Laboratory data

Experiment gives La2SnS5 (orthorhombic, La2SnS5 type) a unit cell of c = 3.99 Å.